Laboratory data

composition, source, unit cell
Ca(H2O)3Al2Si3O10 (scolecite), experimental, "a = 18.508 Å, b = 18.981 Å, c = 6.527 Å"
PrPO4 (monazite), experimental, "a = 6.76 Å, b = 6.981 Å, c = 6.434 Å"
RuP (MnP type), experimental, "a = 6.12 Å, b = 5.52 Å, c = 3.168 Å"
Ag2In2GeS6 (monoclinic), experimental, a = 12.232 Å
"Cu2ZnSnS4 (I-4, kesterite)", experimental, a = 5.428 Å
"ZnP2 (black, monoclinic)", experimental, "a = 8.85 Å, b = 7.29 Å, c = 7.56 Å"
Co (hex), experimental, a = 2.51 Å
MnBi (pyrrhotite type), experimental, "a = 4.31 Å, c = 6.13 Å"
"LaB6 (Pm-3m, CaB6 type)", experimental, a = 4.145 Å
"LiMnGaO4 (Fd-3m, spinel)", experimental, a = 8.23 Å
"Ni0.8Zn0.2Fe2O4 (Fd-3m, powder, spinel, sol-gel, calcined at 600 °C)", experimental, a = 8.402 Å
NiOOH (β), experimental, c = 9.24 Å
"Ba12Ca3Mo3Mn6O36 (R-3m, 12R)", experimental, "a = 5.836 Å, c = 28.87 Å"
ZrO2 (cubic), experimental, a = 5.065 Å
YF3 (orthorhombic), experimental, "a = 6.353 Å, b = 6.85 Å, c = 4.393 Å"
Ca3Al2O6(CaCO3)(H2O)11, experimental, c = 7.57 Å